Laboratory data

composition, source, magnetic order
FeSO4, experimental, antiferromagnetic